Measured properties

Measurements on UO2 (Fm-3m, fluorite) yield a Vickers or Knoop hardness of 5.9 GPa.